Laboratory data

- UN (modified Curie-Weiss fit with temperature-independent term, data to 1000 K, for U): effective paramagnetic moment (measured) 2.1 μB
- XePtF11 (for Pt, 80 to 290 K): effective paramagnetic moment (measured) 2 μB
- Yb2(SO4)3(H2O)8 (for Yb, 300 K): effective paramagnetic moment (measured) 4.9 μB
- K2RuCl5(H2O) (for Ru): effective paramagnetic moment (measured) 2 μB